Experimental results

Task: give the experimental result for Mo5.25Ta0.75Te8 (hR15).
Answer: superconducting temperature 1.7 K

Q: What superconducting temperature has been measured for Re (P63/mmc, hcp)?
A: 1.7 K.

Task: give the experimental result for RuSr2Gd1.4Ce0.6Cu2O10 (I4/mmm, polycrystal, Ru-1222, zero resistance; oxygen-deficient, O10-delta).
Answer: superconducting temperature 40 K

Task: give the experimental result for Th3Al2.
Answer: superconducting temperature 2.6 K

Task: give the experimental result for K3C60 (powder, nominal composition, C60 containing about 10% C70, small superconducting fraction).
Answer: superconducting temperature 19 K

Task: give the experimental result for HoMo6S8 (approximate).
Answer: superconducting temperature 2 K

Task: give the experimental result for YBa2Cu2.97Ni0.03O7 (polycrystal).
Answer: superconducting temperature 86 K

Task: give the experimental result for V3Ga (Pm-3n, A15).
Answer: superconducting temperature 17 K

Q: What superconducting temperature has been measured for AuBa2Ca3Cu4O11 (Pmmm, maximum Tc)?
A: 99 K.

Q: What superconducting temperature has been measured for Tl2Ba2CaCu2O8 (Tl-2212, optimally doped, nominal oxygen content)?
A: 118 K.

Task: give the experimental result for ErRh4B4 (superconductivity destroyed at lower temperature by ferromagnetism).
Answer: superconducting temperature 8.5 K

Q: What superconducting temperature has been measured for Ti0.67Zr0.33 (P63/mmc, A3)?
A: 1.4 K.

Task: give the experimental result for Ru3Si2Y (LaRu3Si2 type).
Answer: superconducting temperature 3.5 K

Q: What superconducting temperature has been measured for Ta0.335Nb0.335Hf0.11Zr0.11Ti0.11?
A: 7.3 K.

Task: give the experimental result for NbN (Fm-3m, NaCl type, 1.3% vacancies).
Answer: superconducting temperature 17 K

Task: give the experimental result for Ga (amorphous, vapour quenched).
Answer: superconducting temperature 8.4 K